Experimental results

Task: give the experimental result for EuSe (Fm-3m, rock-salt, 300 K).
Answer: optical gap 1.8 eV

Q: What optical gap has been measured for C0.96H0.04 (amorphous, film, a-C:H, 75% sp3, Tauc extrapolation)?
A: 1.2 eV.

Task: give the experimental result for CuGaSe2 (film, Cu:Ga:Se = 25.2:24.6:50.2, co-evaporated).
Answer: optical gap 1.7 eV

Task: give the experimental result for ZnS (film, cubic, direct; Zn-rich film, substrate at 300 K, Tauc plot, 298 K).
Answer: optical gap 3.5 eV

Task: give the experimental result for C (amorphous, film, hydrogen-free, ion beam sputtered, optical absorption).
Answer: optical gap 0.7 eV

Task: give the experimental result for WS2 (film, indirect, Tauc plot).
Answer: optical gap 1.2 eV

Q: What optical gap has been measured for Ba2TbBiO6 (polycrystal, monoclinic double perovskite, indirect transition assumed, diffuse reflectance Tauc plot)?
A: 0.9 eV.

Q: What optical gap has been measured for BiSeI (light polarised E parallel to c, along c)?
A: 1.3 eV.